[measured] KCl (face-centered cubic): heat capacity = 51.8 J/(mol K)
[measured] Th (α, 298 K): heat capacity = 26.23 J/(mol K)
[measured] Al: heat capacity = 24.63 J/(mol K)
[measured] V (mean over range, 273 to 373 K): heat capacity = 25.5 J/(mol K)
[measured] Ni (mean over range, 273 to 373 K): heat capacity = 26.67 J/(mol K)
[measured] Cu (mean Cp over the temperature range, 288 to 373 K): heat capacity = 24.7 J/(mol K)
[measured] Ge (300 K): heat capacity = 22.5 J/(mol K)
[measured] ZnAl2O4 (Fd-3m, spinel): heat capacity = 124 J/(mol K)
[measured] PbC2O4 (298 K): heat capacity = 105.4 J/(mol K)
[measured] Al (pure, 298 K): heat capacity = 24 J/(mol K)
[measured] C (graphite, 293 K): heat capacity = 8.55 J/(mol K)
[measured] Mn3O4 (298 K): heat capacity = 139.66 J/(mol K)